{"formula": "Al13Co4 (monoclinic)", "source": "measured", "unit cell": "a = 15.183 Å, b = 8.122 Å, c = 12.34 Å"}